{"formula": "Ag (for Cu, 983 to 1223 K)", "source": "measured", "diffusion prefactor D0 [cm²/s]": 1.2}
{"formula": "Ce (δ, for Fe, 1005 to 1046 K)", "source": "measured", "diffusion prefactor D0 [cm²/s]": 0.002}
{"formula": "Si (positive-defect contribution to intrinsic diffusivity, for Ga)", "source": "measured", "diffusion prefactor D0 [cm²/s]": 28}
{"formula": "Ta (Im-3m, bcc, dilute limit, for T)", "source": "measured", "diffusion prefactor D0 [cm²/s]": 0.00037}
{"formula": "Mo (for H)", "source": "measured", "diffusion prefactor D0 [cm²/s]": 0.0004}
{"formula": "Pd (α, for H, 233 to 493 K)", "source": "measured", "diffusion prefactor D0 [cm²/s]": 0.0025}
{"formula": "U (polycrystal, γ, for C, 1130 to 1270 K)", "source": "measured", "diffusion prefactor D0 [cm²/s]": 0.22}
{"formula": "Pr7O12 (for O, 1103 to 1203 K)", "source": "measured", "diffusion prefactor D0 [cm²/s]": 1.3e-05}
{"formula": "Cu (for Pd, 1080 to 1329 K)", "source": "measured", "diffusion prefactor D0 [cm²/s]": 1.7}
{"formula": "Si (intrinsic, low dopant concentration, for As)", "source": "measured", "diffusion prefactor D0 [cm²/s]": 23}
{"formula": "Ni (for W, 1346 to 1668 K)", "source": "measured", "diffusion prefactor D0 [cm²/s]": 2.9}
{"formula": "Fe0.91V0.09 (polycrystal, for V, 1273 to 1723 K)", "source": "measured", "diffusion prefactor D0 [cm²/s]": 2.3}
{"formula": "Co (for H, 1363 to 1689 K)", "source": "measured", "diffusion prefactor D0 [cm²/s]": 0.0025}
{"formula": "Ti (alpha, for H, 293 to 353 K)", "source": "measured", "diffusion prefactor D0 [cm²/s]": 0.058}
{"formula": "Al0.371Zn0.629 (for Zn, 633 to 678 K)", "source": "measured", "diffusion prefactor D0 [cm²/s]": 0.012}
{"formula": "Zn0.629Al0.371 (for Zn, 598 to 678 K)", "source": "measured", "diffusion prefactor D0 [cm²/s]": 0.012}
{"formula": "Cu (interdiffusion, zero Si limit, for Si, 973 to 1073 K)", "source": "measured", "diffusion prefactor D0 [cm²/s]": 0.037}
{"formula": "Fe (α, for N, 244 to 1146 K)", "source": "measured", "diffusion prefactor D0 [cm²/s]": 0.014}
{"formula": "Pt (self-diffusion, for Pt)", "source": "measured", "diffusion prefactor D0 [cm²/s]": 0.33}
{"formula": "Cu (second term of two-exponential fit, for Cu, 573 to 1334 K)", "source": "measured", "diffusion prefactor D0 [cm²/s]": 4.5}
{"formula": "Cu (dilute concentration, for D)", "source": "measured", "diffusion prefactor D0 [cm²/s]": 0.0073}
{"formula": "Ag (for Te, 650 to 1169 K)", "source": "measured", "diffusion prefactor D0 [cm²/s]": 0.21}
{"formula": "TiO2 (P42/mnm, rutile, in air, for Ti, along a)", "source": "measured", "diffusion prefactor D0 [cm²/s]": 0.002}
{"formula": "Ni (fcc, first term of two-exponential fit, for Ni)", "source": "measured", "diffusion prefactor D0 [cm²/s]": 0.92}
{"formula": "Fe (Im-3m, bcc, interstitial diffusion, for H)", "source": "measured", "diffusion prefactor D0 [cm²/s]": 0.0012}
{"formula": "Ti (P63/mmc, α, for O, 973 to 1073 K)", "source": "measured", "diffusion prefactor D0 [cm²/s]": 1.6}
{"formula": "Nb (for N, 1073 to 1873 K)", "source": "measured", "diffusion prefactor D0 [cm²/s]": 0.061}
{"formula": "UO2 (polycrystal, for Zr, 1393 to 1692 K)", "source": "measured", "diffusion prefactor D0 [cm²/s]": 1.6e-06}
{"formula": "Fe0.905O (52.5 at% O, for Fe, 973 to 1373 K)", "source": "measured", "diffusion prefactor D0 [cm²/s]": 0.014}
{"formula": "Ag (for Se, 759 to 1109 K)", "source": "measured", "diffusion prefactor D0 [cm²/s]": 0.28}
{"formula": "Al0.47Li0.50Ag0.03 (for Li, 300 to 419 K)", "source": "measured", "diffusion prefactor D0 [cm²/s]": 3.63e-07}
{"formula": "CdTe (for Au, 873 to 1273 K)", "source": "measured", "diffusion prefactor D0 [cm²/s]": 67}